| compound | extinction coefficient, measured |
|---|---|
| MoS2 (monolayer, at 590 nm) | 0.93971 |
| Cr (at 325 nm) | 2.91 |
| Pt (film, at 398.2 nm, electrolytically deposited) | 2.97 |
| W (at 12398 nm) | 54.71 |
| LiF (at 79.99 nm) | 0.59 |
| Na (at 632.8 nm) | 2.64 |
| Ge2Sb2Te5 (film, at 780 nm, crystalline, 298 K) | 3.6 |
| Cu (film, at 1000 nm, vacuum-deposited thin film) | 6.272 |
| Mg (at 488 nm) | 4.7 |
| C0.70H0.27 (amorphous, film, at 633 nm, hydrogenated amorphous carbon, PECVD above 500 C, low ion energy, sp2 rich; composition in atomic fractions, 3% unassigned) | 0.38 |
| K (at 472 nm, bulk, measured behind glass) | 1 |
| Mo (at 632.8 nm) | 3.54 |
| Au (film, at 400 nm, thick annealed film) | 1.88 |
| Ag (at 750 nm) | 5.05 |
| SiO2 (amorphous, at 67.01 nm, glass) | 0.677 |
| Cu (film, at 7000 nm, thick annealed film) | 40.7 |
| Ni (at 124 nm) | 0.87 |
| CaF2 (at 60 nm) | 0.335 |
| GaAs (at 495.9 nm) | 0.441 |
| Ir (at 633 nm) | 4.6141 |
| NaF (film, at 240 nm) | 0.009 |
| ThO2 (film, at 633 nm, 71.3 nm film, graded-index model with dispersion formula) | 0.004 |
| Cu (at 650 nm, 298 K) | 3.67 |
| Si (at 400 nm) | 0.387 |
| Cr (film, at 650 nm) | 4.365 |
| InSb (at 413 nm) | 1.81 |
| MoSi2 (I4/mmm, at 1239.8 nm, C11b, in the basal plane) | 1.152 |
| Si (at 500 nm) | 0.073 |
| CdTe (at 777 nm, maximum of exciton absorption line at 1.5958 eV, 4.2 K) | 1.5 |
| GaAs (at 650 nm) | 0.18 |
| Al2O3 (R-3c, at 10000 nm, sapphire, in the basal plane) | 0.018 |
| Ge (at 590.4 nm) | 1.76 |